Reported measurements

composition, source, Curie temperature [K]
Gd, measured, 289.15
Na2NiFeF7 (weberite), measured, 88
Gd2Fe17, measured, 476
"EuCu2P2 (Eu sublattice, slightly Cu-deficient sample)", measured, 51
"Gd2Mo2O7 (Fd-3m, pyrochlore, Mo sublattice ordering, 160Gd-substituted sample)", measured, 83
Er0.90Tb0.10, measured, 25
Y2Fe14B (tetragonal R2Fe14B), measured, 565
"Fe5Si3 (η, hexagonal)", measured, 373
"Sr1.25La0.5Ba0.25FeMoO6 (Fm-3m, polycrystal, cubic double perovskite)", measured, 412
Lu2Co17, measured, 1196
BaFe12O19 (powder), measured, 728
Ca2FeReO6 (double perovskite), measured, 538
Ca2CrMoO6 (B-site ordered perovskite), measured, 148
"MnSi (film, approximate; 40-60 nm polycrystalline film on Si, some MnSi1.7 present; higher than bulk)", measured, 43
"FeGe (P213, B20, approximate, bulk, paramagnet to helimagnet transition, zero field)", measured, 280
CeRh3B2 (given only as magnetic ordering temperature), measured, 115
Tm (ferrimagnetic transition), measured, 32
Pr0.6Nd0.4Al2 (in 19 kOe field), measured, 55
"Dy2TiMnO7 (Fd-3m, pyrochlore)", measured, 7.6
"YFe2 (Fd-3m, C15 Laves (MgCu2 type))", measured, 550
Ni (crystalline), measured, 627.4
LaFe11.384Mn0.356Si1.26H1.52 (first-order magnetic transition), measured, 290
Y2.5La0.5Fe5O12, measured, 555
La0.9Ba0.1MnO3, measured, 181